C (carbon whiskers) was studied experimentally, and its density equals 2.3 g/cm³.
As measured, GaFeO3 (Ga(2-x)Fe(x)O3 with x about 1, orthorhombic) is found to have a density of 5.5 g/cm³.
As measured, K2SO4 (arcanite, at STP) is found to have a density of 2.7 g/cm³.
As measured, NH4CuSO3 (R-3m, hexagonal, directly measured density) is found to have a density of 2.7 g/cm³.
CdSe was studied experimentally, and its density equals 5.7 g/cm³.
Os (given as specific gravity) was studied experimentally, and its density equals 22 g/cm³.
Lu0.3Y0.7AlO3 (Ce-doped) was studied experimentally, and its density equals 6.2 g/cm³.
As measured, Ba3(VO4)2 (hexagonal, 298 K) is found to have a density of 5.1 g/cm³.
Eu2SiO4 (P21/c, monoclinic, 293 K) was studied experimentally, and its density equals 6.7 g/cm³.
As measured, TaP is found to have a density of 11 g/cm³.
As measured, ZrF4 (monoclinic) is found to have a density of 4.6 g/cm³.
MgCO3(H2O)5 (lansfordite, calculated from X-ray cell) was studied experimentally, and its density equals 1.7 g/cm³.